Experimental results

By experiment, one obtains for TiN a linear thermal expansion coefficient of 10 10⁻⁶/K.
Measurements on C (diamond, 218 to 373 K) yield a linear thermal expansion coefficient of 0.9 10⁻⁶/K.
Measurements on Sr0.5Ti2(PO4)3 (powder, NZP type, along a, 298 to 1273 K) yield a linear thermal expansion coefficient of 9.88 10⁻⁶/K.
Measurements on Mn(PO3)2 (amorphous, glass, below glass transition, heated at 5 K/min) yield a linear thermal expansion coefficient of 11.5 10⁻⁶/K.
By experiment, one obtains for BaAl2Si2O8 (C2/c, monoclinic celsian, 293 to 1273 K) a linear thermal expansion coefficient of 2.29 10⁻⁶/K.
Measurements on C (Fd-3m, diamond, 1273 K) yield a linear thermal expansion coefficient of 4.45 10⁻⁶/K.
Measurements on CdSe (80 K) yield a linear thermal expansion coefficient of 1.4 10⁻⁶/K.
By experiment, one obtains for Be (polycrystal, commercial-purity bar, 298 K) a linear thermal expansion coefficient of 11.5 10⁻⁶/K.
By experiment, one obtains for Tl (approximate value, 298 K) a linear thermal expansion coefficient of 28 10⁻⁶/K.
By experiment, one obtains for GaNi (provisional recommended values, 1000 K) a linear thermal expansion coefficient of 23.5 10⁻⁶/K.
By experiment, one obtains for MgB2 (P6/mmm, along c, 11 to 297 K) a linear thermal expansion coefficient of 11.4 10⁻⁶/K.
Measurements on WC (293 K) yield a linear thermal expansion coefficient of 4.5 10⁻⁶/K.
By experiment, one obtains for Ga (table's 0-100 C range extends above melting point) a linear thermal expansion coefficient of 18 10⁻⁶/K.
Measurements on Be (I-70 grade) yield a linear thermal expansion coefficient of 11.4 10⁻⁶/K.
By experiment, one obtains for ScB2 (P6/mmm, AlB2 type, mean value, 293 to 1073 K) a linear thermal expansion coefficient of 9.48 10⁻⁶/K.
Measurements on Al2O3 (sapphire, average over crystal directions, 80 K) yield a linear thermal expansion coefficient of 0.44 10⁻⁶/K.
Measurements on CrSi (293 to 1043 K) yield a linear thermal expansion coefficient of 11.3 10⁻⁶/K.
By experiment, one obtains for MnCO3 (R-3c, calcite type, along c, 298 K) a linear thermal expansion coefficient of 21.76 10⁻⁶/K.
Measurements on Cs2CuCl4 (powder, along c, 275 K) yield a linear thermal expansion coefficient of 59.4 10⁻⁶/K.
By experiment, one obtains for Pd (273 to 973 K) a linear thermal expansion coefficient of 13.3 10⁻⁶/K.
By experiment, one obtains for LaNi0.2Co0.4Fe0.4O3 (oxygen-nonstoichiometric (3-δ), may include chemical expansion, 298 to 1173 K) a linear thermal expansion coefficient of 17.2 10⁻⁶/K.
Measurements on V (bcc, 293 to 373 K) yield a linear thermal expansion coefficient of 8.33 10⁻⁶/K.
Measurements on BN (hexagonal, in the basal plane) yield a linear thermal expansion coefficient of -2.7 10⁻⁶/K.
By experiment, one obtains for SiC (ceramic, BeO added, 298 to 673 K) a linear thermal expansion coefficient of 3.7 10⁻⁶/K.
By experiment, one obtains for Mg2SiO4 (forsterite, Pbnm setting, along b, 296 to 1873 K) a linear thermal expansion coefficient of 16.7 10⁻⁶/K.
Measurements on HfB2 (ceramic, 298 to 1273 K) yield a linear thermal expansion coefficient of 7 10⁻⁶/K.
Measurements on TaB2 (mean coefficient) yield a linear thermal expansion coefficient of 7.9 10⁻⁶/K.
By experiment, one obtains for SiO2 (amorphous, fused silica fiber, 99.95 wt% SiO2) a linear thermal expansion coefficient of 0.54 10⁻⁶/K.
By experiment, one obtains for Yb0.2Cr1.8(MoO4)3 (Pbcn, orthorhombic Sc2(WO4)3 type, average linear, 523 to 1073 K) a linear thermal expansion coefficient of 1.134 10⁻⁶/K.
Measurements on La2O3 (hexagonal) yield a linear thermal expansion coefficient of 11.9 10⁻⁶/K.
By experiment, one obtains for Zr (Hf content below 0.01%, along c, 873 K) a linear thermal expansion coefficient of 14.5 10⁻⁶/K.
By experiment, one obtains for CuCl a linear thermal expansion coefficient of 13.8 10⁻⁶/K.